| formula | unit cell, experimental |
|---|---|
| MnCl2(H2O)4 (monoclinic, 298 K) | a = 11.186 Å, b = 9.513 Å, c = 6.186 Å |
| Au | a = 4.06 Å |
| BaFe2As2 (I4/mmm, tetragonal, 175 K) | a = 3.957 Å, c = 12.969 Å |
| Mg2Dy8(SiO4)6O2 (P63/m, apatite) | a = 9.31 Å, c = 6.69 Å |
| Li4FeN2 | a = 3.71 Å, b = 6.413 Å, c = 7.536 Å |
| MnSn2 (I4/mcm, C16) | a = 6.659 Å, c = 5.447 Å |
| Cs2LiPrBr6 (Fm-3m, elpasolite (cubic K2NaAlF6 type)) | a = 11.207 Å |
| PtSi (orthorhombic) | a = 5.59 Å, b = 3.603 Å, c = 5.932 Å |
| LiI(H2O)3 (similar to LiClO4.3H2O type) | a = 7.45 Å, c = 5.45 Å |
| MoCl2 | a = 11.249 Å, b = 11.28 Å, c = 14.067 Å |
| Ni5Si2 (rhombohedral, hexagonal axes) | a = 6.665 Å, c = 12.274 Å |
| Nb48Ni39Al13 (M) | a = 9.303 Å, b = 16.266 Å, c = 4.933 Å |
| NiTl(PO3)3 | a = 5.073 Å, b = 11.86 Å, c = 12.927 Å |
| Zn4Sb3 (R-3c, β) | a = 12.228 Å, c = 12.407 Å |
| CuCe3GeS7 (hexagonal) | a = 10.21 Å |
| Mn0.45Fe2.55O4 (Fd-3m, spinel, coexisting with wustite, quenched from 1000 C) | a = 8.451 Å |
| Zr5Si4 | a = 7.122 Å, c = 13 Å |
| SnMn2Te4 (orthorhombic) | b = 8.147 Å |
| CaTiO3 (perovskite, idealised cubic cell, true symmetry lower) | a = 3.81 Å |
| ZrO2 (monoclinic) | a = 5.188 Å, b = 5.214 Å |
| Ni3Ga2 (P63/mmc, γ (high-temperature), Ni2In type) | a = 4 Å, c = 4.983 Å |
| Pb13CuSb7S24 (meneghinite) | a = 11.343 Å, b = 24.028 Å, c = 4.126 Å |
| Nd6Ge3Se14 (hexagonal) | a = 10.53 Å, c = 6 Å |
| Ni2P (P-62m, C22) | a = 5.85 Å, c = 3.37 Å |
| OsB (P-6m2, WC type) | a = 2.876 Å, c = 2.871 Å |
| BBr3 (P63/m, BCl3 type, 90 K) | a = 6.406 Å, c = 6.864 Å |
| VOCl (300 K) | a = 3.773 Å, b = 7.926 Å, c = 3.299 Å |
| As2Te3 (monoclinic) | a = 14.4 Å, b = 4.05 Å, c = 9.92 Å |
| Sc2S3 | a = 10.41 Å, b = 7.38 Å, c = 22.05 Å |
| Sr2FeMoO6 (double perovskite) | a = 5.57 Å |
| Cs2CoF6 (Fm-3m) | a = 8.92 Å |
| RbBeF3 (orthorhombic) | a = 4.53 Å, b = 12.55 Å, c = 5.81 Å |